Reported measurements

By experiment, one obtains for NiO (bunsenite, mineral, specific gravity) a density of 6.898 g/cm³. Measurements on Se (α-monoclinic) yield a density of 4.39 g/cm³. By experiment, one obtains for NiSi2 (cubic, 298 K) a density of 4.83 g/cm³. By experiment, one obtains for CaWO4 (I41/a, scheelite, given as specific gravity) a density of 6.11 g/cm³. By experiment, one obtains for PoCl2 (orthorhombic) a density of 6.5 g/cm³. Measurements on MnO(OH) (manganite, specific gravity) yield a density of 4.335 g/cm³. By experiment, one obtains for U (Im-3m, γ (bcc), theoretical density from lattice constants, 1078 K) a density of 18.05 g/cm³. Measurements on AlOOH (boehmite, given as specific gravity) yield a density of 3.07 g/cm³. Measurements on Fe (0.05% impurities) yield a density of 7.88 g/cm³. By experiment, one obtains for RbMnF3 (Pm-3m, cubic perovskite, 300 K) a density of 4.317 g/cm³. By experiment, one obtains for Ba3BP3O12 (orthorhombic, calculated from X-ray cell) a density of 4.17 g/cm³. Measurements on IrBiTe (pyrite type, 298 K) yield a density of 12.79 g/cm³.